Experimental results

[measured] Kr (FCC, for Kr-Kr): bond length = 4.02 Å
[measured] CuHg(SCN)4 (orthorhombic, shorter of two distances, for Hg-S): bond length = 2.52 Å
[measured] Cr2O3 (R-3c, corundum, nearest cation-cation pair along [001], for Cr-Cr, along c): bond length = 2.65 Å
[measured] Na4XeO6(H2O)8 (for Xe-O): bond length = 1.86 Å